Laboratory data

compound & method & Pockels coefficient [pm/V] \\
\hline
GaAs (F-43m, at 3390 nm, zincblende, r41) & experiment & 1.2 \\
KH2PO4 (at 546.1 nm, r63, clamped, 298 K) & experiment & -9.7 \\
LiTaO3 (r33) & experiment & 27 \\
Ba2NaNb5O15 (r33, clamped) & experiment & 29 \\